compound, source, Knoop hardness [kgf/mm²]
SiC (moissanite (hexagonal)), measured, 3000
"MgAl2O4 (Fd-3m, ceramic, spinel, Al2O3:MgO ratio 1.06)", measured, 1350
"TiB2 (ceramic, HK0.1, density above 95%, 298 K)", measured, 2600
WC, measured, 2800
"C (Fd-3m, (001) face, diamond, along [100])", measured, 9600
"SiC (F-43m, β)", measured, 2880
"MnS ((100) face, α, along = long axis of indent, along [0-11], 203 K)", measured, 188
"W (Im-3m, (110) face, bcc, along [1-10])", measured, 360
"Fe3Al2(SiO4)3 (garnet, 100 g load)", measured, 1360
"Y2O3 (ceramic, cubic, doped with 0.5 m% ThO2, 25 g load, within grains, density 4.90 g/cm3)", measured, 515
"Cu (film, electrodeposited, fine-grained, cyanide bath with brightener, periodic reverse current, 200 g load)", measured, 224
"SiO2 (quartz, natural abrasive)", measured, 820
"BeO ((10-10) face, average over in-plane indenter orientations)", measured, 1000
"SrAl2Si2O8 (ceramic, monoclinic celsian, 300 g load, 10 s dwell)", measured, 466
"Cd (10 g load, mechanically polished)", measured, 20.3
"C (diamond, type IIa)", measured, 7000